Experimental results

[experimental] TiBe1.6Cu0.4: magnetic order = ferromagnetic